Values from experiment

[measured] SnS2 (n-type): band gap = 2.1 eV
[measured] Na0.5Bi0.5MoO4 (scheelite): band gap = 3.1 eV
[measured] Ag0.5Bi0.5WO4 (scheelite): band gap = 3.2 eV
[measured] TiO2 (P42/mnm, rutile, indirect, along c): band gap = 3.05 eV
[measured] Mg0.36Zn0.64O: band gap = 4.15 eV
[measured] AlAs (300 K): band gap = 2.16 eV
[measured] KF (approximate value): band gap = 11.0 eV
[measured] NaCl (approximate value): band gap = 8.5 eV
[measured] CuInSe2 (I-42d, film, chalcopyrite, direct, absorption, 300 K): band gap = 0.97 eV
[measured] Sn (semiconducting form, conduction and valence bands touch): band gap = 0.0 eV
[measured] CdTe (approximate): band gap = 1.47 eV
[measured] CdSb (298 K): band gap = 0.46 eV
[measured] Bi2Ti2O7 (powder): band gap = 2.9 eV
[measured] Cd0.9Zn0.1Te: band gap = 1.57 eV
[measured] Cu3AsSe4 (photoconductivity, 77 K): band gap = 0.65 eV
[measured] CdSnP2: band gap = 1.24 eV